Reported measurements

Q: What refractive index has been measured for SiO2 (amorphous, at 633 nm, silica)?
A: 1.458.